| Material | Band gap (eV) |
|---|---|
| BTa₂ | 0 |
| Ta₃Pb | 0 |